Experimental results

According to lab measurements, Ca5(SiO4)2(CO3) (spurrite, specific gravity of mineral) has a density of 3.01 g/cm³.

According to lab measurements, H2O (ice, solid at melting point, 273 K) has a density of 0.91671 g/cm³.

In the laboratory, Ge (Fd-3m, diamond) shows a density of 5.353 g/cm³.

In the laboratory, Nd3Ga5O12 (Ia-3d, garnet, cubic, 293 K) shows a density of 6.614 g/cm³.

In the laboratory, LuN (Fm-3m, NaCl type) shows a density of 11.59 g/cm³.

According to lab measurements, Ag2S (argentite (acanthite)) has a density of 7.1 g/cm³.

According to lab measurements, Ca2Fe2O5 (Pnma) has a density of 4 g/cm³.

According to lab measurements, SrYb2S4 (I-43d, Th3P4 type) has a density of 6.24 g/cm³.

According to lab measurements, Na4Ti2Si8O22(H2O)5 (penkvilksite, measured specific gravity) has a density of 2.58 g/cm³.

In the laboratory, Al(ClO4)3 (298 K) shows a density of 2.209 g/cm³.

In the laboratory, TeO2 (P41212, α (paratellurite)) shows a density of 6 g/cm³.

According to lab measurements, SiP2O7 (Pa-3, powder, cubic high-temperature form, X-ray density) has a density of 3.232 g/cm³.

According to lab measurements, Tc (hcp) has a density of 11.49 g/cm³.

According to lab measurements, SiO2 (amorphous, film, CVD from SiCl2H2+N2O at 900 C, contains chlorine) has a density of 2.2 g/cm³.

According to lab measurements, TlI (one of two forms listed, form not named) has a density of 7.3 g/cm³.

According to lab measurements, CaMnMg2Fe2(PO4)4(OH)2(H2O)8 (P2/c, jahnsite-(CaMnMg)) has a density of 2.715 g/cm³.